Experimental results

| formula | defect level below the conduction band [eV], lab-measured |
|---|---|
| GaP (F-43m, zincblende, shallow donor, Ga site, for Si) | 0.085 |
| Si (double donor, 0/+, unresolved thermal donor species, for oxygen-related thermal donor) | 0.07 |
| SiC (P63mc, film, 4H, Z1/2 centre, n-type as-grown epilayer, carbon vacancy assignment generally believed, for C vacancy) | 0.657 |
| Ga2O3 (acceptor (0/-), Fe3+/Fe2+, Ga(II) site, for Fe) | 0.8 |
| GaP (donor, Ga site, for Si) | 0.082 |
| GaAs (E(0.23) trap, apparent activation energy, suggested identity, for Ga vacancy-As vacancy pair) | 0.23 |
| Si (donor, for Cu) | 0.87 |
| InP (emission activation energy, heat-treated, complex associated with P vacancy, for P vacancy complex) | 0.4 |
| Si (-/0 transition, 3 MeV proton irradiated, isochronally annealed, for divacancy) | 0.399 |
| SiC (α (hexagonal), donor, extrapolated to zero impurity concentration, assuming m*=0.6 and g=1, for N) | 0.15 |
| Ge (donor (0/+), substitutional, for P) | 0.01 |
| C (diamond, donor, for P) | 0.58 |
| SiC (4H, acceptor, EH6/7 center, structure contains a carbon vacancy, for C vacancy) | 1.5 |
| CdTe (deep donor, Cd site, for Ge) | 0.95 |
| Si (double donor, singly ionized (+/2+), isolated substitutional, for Te) | 0.41 |
| Si (n-type P-doped, electron-irradiated at 23 K, tentative assignment, for vacancy-phosphorus pair) | 0.43 |